{"formula": "Ca5Si6O16(OH)2(H2O)2 (riversideite)", "source": "lab-measured", "unit cell": "a = 5.571 Å, b = 3.641 Å, c = 18.79 Å"}
{"formula": "HgTl2SnSe4 (tetragonal)", "source": "lab-measured", "unit cell": "a = 8.041 Å, c = 6.885 Å"}
{"formula": "KLaSiS4 (monoclinic)", "source": "lab-measured", "unit cell": "b = 6.572 Å"}
{"formula": "Ni13P3Sn8 (T4, triclinic Ni13P3Sn8 type)", "source": "lab-measured", "unit cell": "a = 6.499 Å"}
{"formula": "Cu3P (DO21)", "source": "lab-measured", "unit cell": "a = 6.99 Å, c = 7.13 Å"}
{"formula": "RuS2 (Pa-3, laurite)", "source": "lab-measured", "unit cell": "a = 5.614 Å"}
{"formula": "NaNiF3 (orthorhombic)", "source": "lab-measured", "unit cell": "a = 5.361 Å, b = 5.524 Å"}
{"formula": "GaSe", "source": "lab-measured", "unit cell": "a = 3.755 Å, c = 15.94 Å"}
{"formula": "Mg2GeS4 (orthorhombic)", "source": "lab-measured", "unit cell": "a = 12.773 Å"}
{"formula": "Cu9Al4 (γ2, cubic)", "source": "lab-measured", "unit cell": "a = 8.703 Å"}
{"formula": "K2Mo2O7(H2O) (triclinic)", "source": "lab-measured", "unit cell": "a = 7.635 Å, b = 8.906 Å, c = 7.647 Å"}
{"formula": "Ca3SiO5 (M3, stabilized with Mg)", "source": "lab-measured", "unit cell": "a = 33.083 Å, b = 7.027 Å, c = 18.499 Å"}
{"formula": "Ba8Zn7Si39 (Pm-3n, type-I clathrate, 298 K)", "source": "lab-measured", "unit cell": "a = 10.437 Å"}
{"formula": "Pu (β, high-temperature phase)", "source": "lab-measured", "unit cell": "a = 9.284 Å, b = 10.463 Å, c = 7.859 Å"}
{"formula": "KMnCrF6 (tetragonal)", "source": "lab-measured", "unit cell": "a = 12.674 Å, c = 3.98 Å"}
{"formula": "Fe2O3 (γ, defect spinel)", "source": "lab-measured", "unit cell": "a = 8.4 Å"}
{"formula": "Fe2TiO4 (spinel)", "source": "lab-measured", "unit cell": "a = 8.521 Å"}
{"formula": "Co2N (orthorhombic deformed hcp)", "source": "lab-measured", "unit cell": "a = 2.842 Å, b = 4.627 Å, c = 4.33 Å"}
{"formula": "LaAlO3 (pseudocubic, pseudocubic cell)", "source": "lab-measured", "unit cell": "a = 3.788 Å"}
{"formula": "UAs (Fm-3m, NaCl type)", "source": "lab-measured", "unit cell": "a = 5.78 Å"}
{"formula": "Cu2GeS3", "source": "lab-measured", "unit cell": "a = 6.433 Å, b = 11.3 Å, c = 7.533 Å"}
{"formula": "CuSO4(H2O)3 (bonattite)", "source": "lab-measured", "unit cell": "a = 5.59 Å, b = 13.03 Å, c = 7.34 Å"}
{"formula": "Cu4H4(Si4O10)(OH)8 (chrysocolla, orthorhombic)", "source": "lab-measured", "unit cell": "a = 5.7 Å, b = 8.85 Å, c = 6.7 Å"}
{"formula": "Lu2Fe17N2.7 (P63/mmc, Th2Ni17 type)", "source": "lab-measured", "unit cell": "a = 8.57 Å, c = 8.48 Å"}